W ((110) face, 2300 to 2800 K) was studied experimentally, and its work function equals 5.47 eV.
As measured, Ir (polycrystal, from Richardson plot) is found to have a work function of 5.27 eV.